Reported measurements

compound	density (experimental) [g/cm³]
Al2O3 (R-3c, sapphire, lightly Ti3+-doped laser crystal)	3.98
Cd (hcp)	8.65
NiSeO3(H2O)2 (ahlfeldite)	3.51
Ca(UO2)6(CO3)5(OH)4(H2O)6 (sharpite, from X-ray cell)	4.61
MnSO4(H2O)4 (monoclinic, 298 K)	2.26
PbWO4 (P21/c, raspite, calculated from X-ray cell)	8.517
BaSO4 (barytes, approximate specific gravity of mineral)	4.5
Cu9S5 (digenite, specific gravity, 298 K)	5.546